Values from experiment

| formula | thermal conductivity [W/(m K)], experimental |
|---|---|
| Sc (500 K) | 17 |
| Zn (pure, 273 K) | 112.7 |
| Cu3AsTe4 (300 K) | 5.9 |
| U (depleted uranium, 373 K) | 29.8 |
| Ni (Fm-3m, fcc, 99.94% purity, 373 K) | 82.8 |
| TiO2 (ceramic, sintered, 3-7% porosity, 1273 K) | 3.3 |
| Al2O3 (1273 K) | 6.9 |
| Cu0.706Zn0.294 (70 wt% Cu, 30 wt% Zn brass, 293 K) | 111 |